Reported measurements

[lab-measured] SiC (F-43m, 1e+17 carriers per cm³, 3C, n-type, donor doping 1e17 cm-3, 300 K): breakdown field = 1.8 MV/cm
[lab-measured] Al2O3 (film, dc, anodized film 300 A thick, 298 K): breakdown field = 7 MV/cm
[lab-measured] Ta2O5 (film, reactively sputtered, 100-200 nm thick): breakdown field = 1.36 MV/cm
[lab-measured] SiC (pn junction diode): breakdown field = 2.4 MV/cm
[lab-measured] RbI (optical-frequency field, bulk, uncertain up to 50%): breakdown field = 3.4 MV/cm
[lab-measured] SiO2 (film, TEOS deposited at 700 C): breakdown field = 10 MV/cm
[lab-measured] SiO2 (amorphous, film, approximate, gate oxide): breakdown field = 8 MV/cm
[lab-measured] Ge (approximate, 298 K): breakdown field = 0.1 MV/cm
[lab-measured] Al2O3 (film, plasma-anodised film, 200-1000 A thick, approximate): breakdown field = 4 MV/cm
[lab-measured] CaCu3Ti4O12 (ceramic, undoped, limited by grain-boundary barriers, depends on grain size): breakdown field = 0.0011 MV/cm
[lab-measured] NaCl (rms optical field, 30 ps laser pulses, bulk): breakdown field = 7.34 MV/cm
[lab-measured] Si3N4 (amorphous, film, plasma-enhanced CVD film, approximate): breakdown field = 5 MV/cm
[lab-measured] Si3N4 (amorphous, film, photo-CVD film): breakdown field = 4 MV/cm
[lab-measured] SiO2 (amorphous, fused quartz, uniform electric field): breakdown field = 0.3 MV/cm
[lab-measured] ZnS (film, evaporated): breakdown field = 1 MV/cm
[lab-measured] Al2O3 (ceramic, average RMS at 60 Hz, 99.9% pure): breakdown field = 0.091 MV/cm